{"formula": "MnTe2 (Pa-3, pyrite, fcc type 1)", "source": "experimental", "magnetic order": "antiferromagnetic"}
{"formula": "YBa2Cu3O6 (oxygen content 6.0 to 6.15, non-superconducting, Cu(2) spins)", "source": "experimental", "magnetic order": "antiferromagnetic"}
{"formula": "Fe2TeO6 (tetragonal)", "source": "experimental", "magnetic order": "antiferromagnetic"}
{"formula": "Fe4(Fe(CN)6)3 (Prussian Blue, hydrated compound)", "source": "experimental", "magnetic order": "ferromagnetic"}
{"formula": "Ni0.69Al0.19Fe0.12 (Pm-3m, L1_2, doped with 0.2 at.% B)", "source": "experimental", "magnetic order": "ferromagnetic"}
{"formula": "CeAl2 (type-II, incommensurately modulated)", "source": "experimental", "magnetic order": "antiferromagnetic"}
{"formula": "Rb2CrCl4 (K2NiF4 type, spins canted about 1 degree in basal plane)", "source": "experimental", "magnetic order": "ferromagnetic"}
{"formula": "MnF2 (rutile)", "source": "experimental", "magnetic order": "antiferromagnetic"}
{"formula": "TbP", "source": "experimental", "magnetic order": "antiferromagnetic"}
{"formula": "Fe2O3 (R-3c, hematite, spin-canted weak ferromagnetism above Morin transition near -15 C)", "source": "experimental", "magnetic order": "antiferromagnetic"}
{"formula": "CrPt (ordered alloy)", "source": "experimental", "magnetic order": "antiferromagnetic"}
{"formula": "MnF3 (A-type, ferromagnetic sheets coupled antiferromagnetically)", "source": "experimental", "magnetic order": "antiferromagnetic"}
{"formula": "Ir0.2Mn0.8 (fct)", "source": "experimental", "magnetic order": "antiferromagnetic"}
{"formula": "LaNi4Fe (P6/mmm, weak ferromagnetic behaviour)", "source": "experimental", "magnetic order": "ferromagnetic"}
{"formula": "Sr2FeMoO6 (double perovskite, rock-salt ordered B cations)", "source": "experimental", "magnetic order": "ferrimagnetic"}
{"formula": "Li0.5Fe1.25Cr1.25O4 (spinel)", "source": "experimental", "magnetic order": "ferrimagnetic"}
{"formula": "NiSeO4 (CrVO4 type)", "source": "experimental", "magnetic order": "antiferromagnetic"}
{"formula": "MnAu2 (helical)", "source": "experimental", "magnetic order": "antiferromagnetic"}
{"formula": "Mn0.78Pd0.22 (γ, disordered alloy)", "source": "experimental", "magnetic order": "antiferromagnetic"}
{"formula": "GdS", "source": "experimental", "magnetic order": "antiferromagnetic"}
{"formula": "Cr2O3 (α, corundum)", "source": "experimental", "magnetic order": "antiferromagnetic"}
{"formula": "CaCu3Fe2Nb2O12 (perovskite)", "source": "experimental", "magnetic order": "ferrimagnetic"}
{"formula": "Cr0.972Fe0.028 (commensurate)", "source": "experimental", "magnetic order": "antiferromagnetic"}
{"formula": "Sm0.5Ca0.5Mn0.95Cr0.05O3", "source": "experimental", "magnetic order": "ferromagnetic"}
{"formula": "CuCl2 (metamagnetic, in weak fields)", "source": "experimental", "magnetic order": "antiferromagnetic"}
{"formula": "ErCo2B2C (I4/mmm, LuNi2B2C type)", "source": "experimental", "magnetic order": "antiferromagnetic"}
{"formula": "La2CuO3.985 (powder)", "source": "experimental", "magnetic order": "antiferromagnetic"}
{"formula": "Pr2Fe14B (P42/mnm, R and Fe magnetisations parallel)", "source": "experimental", "magnetic order": "ferromagnetic"}
{"formula": "Mn4N (cubic)", "source": "experimental", "magnetic order": "ferrimagnetic"}
{"formula": "Ca2CrWO6 (P21/c)", "source": "experimental", "magnetic order": "ferrimagnetic"}
{"formula": "Fe0.52Rh0.48", "source": "experimental", "magnetic order": "ferromagnetic"}
{"formula": "CoSO4 (α, orthorhombic, 4-sublattice)", "source": "experimental", "magnetic order": "antiferromagnetic"}